Measured properties

By experiment, one obtains for MgBr2 (P-3m1, CdI2 type) a melting point of 710 °C.
By experiment, one obtains for GdCl3(H2O)6 a melting point of 158 °C.
Measurements on ZrC yield a melting point of 3400 °C.
By experiment, one obtains for NaHg4 (incongruent (peritectic)) a melting point of 156 °C.
Measurements on Sb4S6 yield a melting point of 546 °C.
Measurements on NH4Br(NH3)3 (solid) yield a melting point of 14 °C.
Measurements on Cr4B yield a melting point of 1650 °C.
Measurements on CdSe (under 0.41 atm vapour pressure) yield a melting point of 1240 °C.
Measurements on Cu (air excluded) yield a melting point of 1080 °C.
By experiment, one obtains for Pb a melting point of 322 °C.
Measurements on Ti2O3 (monoclinic) yield a melting point of 1830 °C.
By experiment, one obtains for CoAl2O4 (Fd-3m, spinel) a melting point of 1960 °C.